Values from experiment

Th (printed as specific gravity) by measurement -> density 11.5 g/cm³
PbSe (cubic) by measurement -> density 8.15 g/cm³
NaI (Fm-3m, NaCl structure) by measurement -> density 3.67 g/cm³
C (P63/mmc, graphite, specific gravity relative to water) by measurement -> density 2.2 g/cm³
NaCl (4 K) by measurement -> density 2.22 g/cm³
Al2O3 (R-3c, α, true density, fused grain, 99.5% pure) by measurement -> density 3.98 g/cm³
AgSbTe2 (composition may be Ag19Sb29Te52) by measurement -> density 7.12 g/cm³
NaSbSe2 (Fm-3m, β, NaCl type, high-temperature modification, directly measured, not X-ray density) by measurement -> density 4.68 g/cm³
CaAl4Si2O10(OH)2 (margarite, specific gravity) by measurement -> density 3 g/cm³
K2Mn2(SO4)3 (manganolangbeinite) by measurement -> density 3.02 g/cm³
RbClO3 (298 K) by measurement -> density 3.19 g/cm³
Tb (hcp) by measurement -> density 8.234 g/cm³
IrBiS (pyrite type, ordered, 298 K) by measurement -> density 12.41 g/cm³
Fe3Al2(SiO4)3 (Ia-3d, almandine garnet) by measurement -> density 4.18 g/cm³
Sm4.667S(SiO4)3 (calculated from the X-ray cell) by measurement -> density 6.025 g/cm³
BaGa2SiS6 (trigonal, calculated from lattice parameters) by measurement -> density 3.622 g/cm³
Ba(ClO3)2(H2O) (printed as specific gravity) by measurement -> density 3.18 g/cm³
Al4(SO4)(OH)10(H2O)5 (felsoebanyite, listed as specific gravity) by measurement -> density 2.33 g/cm³
CdSnAs2 (I-42d, chalcopyrite) by measurement -> density 5.72 g/cm³
ZnSiF6(H2O)6 (298 K) by measurement -> density 2.104 g/cm³
LiAlSi2O6(H2O) (P1, bikitaite, calculated from X-ray cell) by measurement -> density 2.28 g/cm³
Ni by measurement -> density 8.88 g/cm³
BaCl2(H2O)2 (specific gravity) by measurement -> density 3.05 g/cm³
SrYb2S4 (Pnma, CaFe2O4 type) by measurement -> density 5.76 g/cm³